Experiment gives Cu2S (chalcocite, 298.15 K) a formation enthalpy of -79.5 kJ/mol.

Experiments find that NbB2 (298 K) has a formation enthalpy of -251 kJ/mol.

Experiment gives MgF2 (298 K) a formation enthalpy of -1124 kJ/mol.

Experiments find that NiSO4(H2O)7 has a formation enthalpy of -2976 kJ/mol.

Experiments find that Sn (grey, relative to white tin, 298 K) has a formation enthalpy of -2 kJ/mol.

Experiment gives HgSe (α, evaluated from vapour pressure, emf and solubility data, 298.15 K) a formation enthalpy of -57 kJ/mol.

Experiment gives Ca2P2O7 (298 K) a formation enthalpy of -3336.7 kJ/mol.

Experiments find that CsF (cubic, 298 K) has a formation enthalpy of -553.5 kJ/mol.

Experiments find that SeO2 (P42/mbc, tetragonal, 298.15 K) has a formation enthalpy of -225.4 kJ/mol.

Experiment gives Co0.75Se (γ, 873 K result recalculated to 298 K with estimated heat capacity, 298 K) a formation enthalpy of -71.4 kJ/mol.

Experiment gives Ca(BO2)2 (298 K) a formation enthalpy of -2030.9 kJ/mol.

Experiment gives ZrCl3 a formation enthalpy of -719.6 kJ/mol.

Experiment gives Nb2N (hexagonal) a formation enthalpy of -248.7 kJ/mol.

Experiments find that Fe2O3(H2O) (goethite, 298 K) has a formation enthalpy of -1118 kJ/mol.

Experiments find that Au2P3 (monoclinic, 298 K) has a formation enthalpy of -97.5 kJ/mol.

Experiments find that ScS (298 K) has a formation enthalpy of -413 kJ/mol.

Experiment gives Ag2S (298 K) a formation enthalpy of -32.61 kJ/mol.

Experiments find that WS2 (hexagonal, 298 K) has a formation enthalpy of -259.4 kJ/mol.

Experiments find that H3PO2 (298 K) has a formation enthalpy of -604.6 kJ/mol.

Experiments find that AlSb has a formation enthalpy of -50.2 kJ/mol.

Experiments find that TiS (hexagonal, 298 K) has a formation enthalpy of -272 kJ/mol.

Experiment gives CuN3 a formation enthalpy of 281 kJ/mol.

Experiment gives CoAs (298.15 K) a formation enthalpy of -40.6 kJ/mol.

Experiments find that KCNS (298 K) has a formation enthalpy of -203.4 kJ/mol.

Experiment gives Ag2FeSnSe4 (first of two phase regions, 298 K) a formation enthalpy of -251.8 kJ/mol.

Experiment gives UB4 (298 K) a formation enthalpy of -245.6 kJ/mol.

Experiments find that NH4CN (298 K) has a formation enthalpy of 0.4 kJ/mol.

Experiments find that Fe0.947O (298 K) has a formation enthalpy of -264.6 kJ/mol.

Experiment gives Mn3O4 (298 K) a formation enthalpy of -1388.5 kJ/mol.

Experiments find that Pb4SiO6 (298 K) has a formation enthalpy of -1805.1 kJ/mol.

Experiments find that RbI (cubic, 298 K) has a formation enthalpy of -331.8 kJ/mol.

Experiments find that Mg(ClO4)2(H2O)6 (298 K) has a formation enthalpy of -2446 kJ/mol.